Experimental results

According to lab measurements, AsS (at 589 nm, realgar, single value) has a refractive index of 2.6. In the laboratory, CaF2 (Fm-3m, at 193 nm, fluorite, relative to air, 291 K) shows a refractive index of 1.5. According to lab measurements, AgBr (at 656 nm) has a refractive index of 2.2. In the laboratory, Al2SiO4F2 (at 589 nm, topaz, natural topaz from greisen, greatest principal value) shows a refractive index of 1.6. In the laboratory, SiO2 (amorphous, film, at 633 nm, ECR-CVD film, annealed 1 min at 1100 C) shows a refractive index of 1.5. In the laboratory, InSb (at 10600 nm) shows a refractive index of 4. In the laboratory, Fe3B7O13Cl (R3c, at 589 nm, congolite, along c) shows a refractive index of 1.7. In the laboratory, ZnSe (at 550 nm, zincblende) shows a refractive index of 2.7. According to lab measurements, InP (zero-frequency limit, electronic part only, 298 K) has a refractive index of 3.1. In the laboratory, Ni (at 492 nm, 49.75° angle of incidence, magneto-optic measurement, 298 K) shows a refractive index of 1.5. According to lab measurements, ZnS (ceramic, at 10000 nm, hot pressed) has a refractive index of 2.2. In the laboratory, RbCl (at 300 nm, cubic) shows a refractive index of 1.5. According to lab measurements, GdF3 (at 589 nm, greatest principal value) has a refractive index of 1.6. According to lab measurements, TiO2 (at 600 nm, brookite, along c) has a refractive index of 2.7. According to lab measurements, (UO2)8O2(OH)12(H2O)12 (at 589 nm, schoepite, greatest principal value) has a refractive index of 1.8. In the laboratory, Al2(OH)4SO4(H2O)3 (at 589 nm, greatest principal value) shows a refractive index of 1.5. In the laboratory, CdS (at 589 nm, hexagonal, along c, 298 K) shows a refractive index of 2.5. According to lab measurements, Al2SiO4F2 (at 589 nm, topaz, natural colorless, light blue or light green stones, greatest principal value) has a refractive index of 1.6. According to lab measurements, MoO3 has a refractive index of 2.3. According to lab measurements, CdTe (infrared) has a refractive index of 2.7. In the laboratory, Al(OH)3 (at 589 nm, II, least principal value) shows a refractive index of 1.6. According to lab measurements, Fe2O3 (film, at 550 nm, sputtered film) has a refractive index of 3. According to lab measurements, CdCr2S4 (Fd-3m, at 1500 nm, spinel, 298 K) has a refractive index of 3. According to lab measurements, Mn7SbAsO12 (at 589 nm, manganostibite, greatest principal value) has a refractive index of 2.